What is the band gap of ZrRuSi? It has none, as it is a metal. The band gap of Zr5Ge3 is 0 eV, as it is metallic. Zirconium triselenide is a semiconductor. Its band gap is about 1.1 eV. What is the band gap of zirconium disilicide? It has none, as it is a metal.